Reported measurements

Q: What bond length has been measured for Na(UO2)BO3 (Pbcm, orthorhombic, the two longer B-O distances, for B-O)?
A: 1.4 Å.

Q: What bond length has been measured for SiO2 (P42/mnm, stishovite, mean of six Si-O in SiO6 octahedron, for Si-O)?
A: 1.8 Å.

Q: What bond length has been measured for BaLaGa3O7 (P-421m, tetragonal, Ga-II to O-III site, for Ga-O)?
A: 1.8 Å.

Q: What bond length has been measured for CuI (P63mc, wurtzite, for Cu-I)?
A: 2.7 Å.

Task: give the experimental result for Cr2F5 (Cr(III) site, average, for Cr-F).
Answer: bond length 1.9 Å

Task: give the experimental result for La0.7Sr0.2Na0.1MnO3 (powder, rhombohedral, for Mn-O, 298 K).
Answer: bond length 2 Å

Q: What bond length has been measured for ThCr2Si2 (I4/mmm, ThCr2Si2 type, for Cr-Si)?
A: 2.4 Å.

Q: What bond length has been measured for Nb3I8 (R-3m, within Nb3 cluster, for Nb-Nb)?
A: 3 Å.

Task: give the experimental result for RbBr (Fm-3m, sodium chloride structure, approximate value, for Rb-Br).
Answer: bond length 3.4 Å

Q: What bond length has been measured for Ra (Im-3m, W type (bcc), for Ra-Ra)?
A: 4.5 Å.

Task: give the experimental result for KI (Fm-3m, rock-salt, for K-I).
Answer: bond length 3.5 Å

Q: What bond length has been measured for CuCl2(H2O)2 (Pmna, for Cu-O)?
A: 1.9 Å.

Task: give the experimental result for TiO2 (Pbca, brookite, shortest of 6 unequal bonds, for Ti-O).
Answer: bond length 1.9 Å

Q: What bond length has been measured for Ni3S2 (heazlewoodite, for Ni-S)?
A: 2.2 Å.

Task: give the experimental result for SbCl3 (three closer neighbours, for Sb-Cl).
Answer: bond length 2.4 Å

Q: What bond length has been measured for LiH3(SeO3)2 (Pc, Se(1)-O(3), for Se-O, 298 K)?
A: 1.7 Å.

Q: What bond length has been measured for NiTh (oP16, for Ni-Th)?
A: 2.7 Å.

Q: What bond length has been measured for CoSb3 (Im-3, skutterudite, shorter edge of pnicogen ring, for Sb-Sb)?
A: 2.9 Å.

Q: What bond length has been measured for Mn (α, cI58, for Mn-Mn, 298 K)?
A: 2.3 Å.

Task: give the experimental result for CaBe2P2O8 (P21/c, hurlbutite, Be2-O8, for Be-O).
Answer: bond length 1.6 Å

Q: What bond length has been measured for PdPS (PdPS type, for P-P)?
A: 2.2 Å.

Q: What bond length has been measured for CuO (C2/c, monoclinic, shorter in-plane bond, for Cu-O)?
A: 1.9 Å.

Task: give the experimental result for PrSr2Mn2O7 (polycrystal, apical Mn-O(1), shared between layers, for Mn-O, 298 K).
Answer: bond length 1.9 Å

Q: What bond length has been measured for Li15Si4 (I-43d, for Li-Li)?
A: 2.7 Å.

Q: What bond length has been measured for ReO2 (monoclinic distorted rutile (MoO2 type), short metal-metal distance in doublet, for Re-Re)?
A: 2.5 Å.

Task: give the experimental result for Cu (Fm-3m, fcc, for Cu-Cu).
Answer: bond length 2.6 Å

Task: give the experimental result for Cs4O (Pna21, mean, Cs coordinated by two O, for Cs-O).
Answer: bond length 2.9 Å

Task: give the experimental result for Cs3Mo2Br9 (for Mo-Mo).
Answer: bond length 2.8 Å

Q: What bond length has been measured for Hg2(H2PO4)2 (P21/c, for Hg-Hg)?
A: 2.5 Å.

Task: give the experimental result for CoSe (P63/mmc, NiAs type, for Co-Se).
Answer: bond length 2.5 Å

Task: give the experimental result for Re (P63/mmc, hcp, for Re-Re, 298 K).
Answer: bond length 2.7 Å

Task: give the experimental result for Mg3Al2Si3O12 (Ia-3d, garnet, X site, longer of two sets of four, for Mg-O).
Answer: bond length 2.3 Å